Reported measurements

[measured] La1.85Sr0.15CuO4 (ceramic, resistive midpoint, nominal oxygen content): superconducting temperature = 40 K
[measured] Bi2Sr2CaCu2O8 (Bi-2212, prepared at 840 C in air): superconducting temperature = 73 K
[measured] Ni3CuN (perovskite, approximate): superconducting temperature = 3 K
[measured] Ga: superconducting temperature = 1.1 K
[measured] Pd0.1Zr0.9: superconducting temperature = 7.5 K
[measured] Nb3Sn (polycrystal, onset, filaments in multifilamentary wire, reacted 750 C 48 h): superconducting temperature = 18 K
[measured] Ba0.6K0.4BiO3: superconducting temperature = 29 K
[measured] NbC0.98 (Fm-3m, NaCl type): superconducting temperature = 11 K
[measured] Ta3Pb (Pm-3n, A15, highest reported, composition may deviate from 3:1): superconducting temperature = 17 K
[measured] MoSi0.7: superconducting temperature = 1.3 K
[measured] Tl2Ba2Ca2Cu3O10 (Tl-2223, treated in H2): superconducting temperature = 116 K
[measured] La1.85Sr0.15CuO4 (tetragonal): superconducting temperature = 39 K
[measured] EuBa2Cu3O7 (orthorhombic, nominal O(7-delta)): superconducting temperature = 92 K
[measured] HoBa2Cu3O7 (average of several reports): superconducting temperature = 91 K
[measured] In3Mo15Se19 (hexagonal, approximate value): superconducting temperature = 4.3 K
[measured] Bi2Sr2CaCu2O8 (Bi-2212, maximum Tc): superconducting temperature = 85 K
[measured] Al (film, thin film): superconducting temperature = 5.7 K
[measured] YBa2Cu3O7 (Y-123, nominal formula): superconducting temperature = 92 K
[measured] La1.6Sr0.2Gd0.2CuO4 (I4/mmm, K2NiF4 type, oxygen content 4-y, not determined): superconducting temperature = 18 K
[measured] MoN (film, non-equilibrium phase): superconducting temperature = 14 K
[measured] Bi1.7Pb0.3Sr2Ca2Cu3O10 (ceramic, 2223, nominal composition): superconducting temperature = 108 K
[measured] Hg (β, body-centered tetragonal, metastable phase formed at high pressure): superconducting temperature = 3.9 K
[measured] Hg0.6Tl0.4Ba2Ca2Cu3O8 (ceramic, Hg-1223, nominal composition, contains 1212 and impurity phases): superconducting temperature = 124 K
[measured] LaPd2As2 (collapsed 122 structure): superconducting temperature = 1 K
[measured] TlBa2CaCu2O7 (Tl-1212, nominal formula, oxygen content slightly off-stoichiometric (y unspecified)): superconducting temperature = 80 K
[measured] Li0.3Ti1.1S2 (Ti3S4 type, hexagonal, approximate value): superconducting temperature = 13 K
[measured] YBa2Cu3O6.45 (orthorhombic, approximate value, oxygen content approximate): superconducting temperature = 15 K
[measured] Y(Rh0.85Ru0.15)4B4 (I41/acd, LuRu4B4 type): superconducting temperature = 9.4 K
[measured] YBa2Cu3O6.90: superconducting temperature = 90 K
[measured] YBa2Cu3O7 (Pmmm, orthorhombic, O2-annealed, oxygen-deficient (7-δ), approximate): superconducting temperature = 90 K
[measured] YBa1.6Eu0.4Cu3O7 (zero resistance, nominal composition): superconducting temperature = 77 K
[measured] Tl: superconducting temperature = 2.4 K